| compound | ordered moment [μB], measured |
|---|---|
| URu2Si2 (I4/mmm, ThCr2Si2 type, for U) | 0.03 |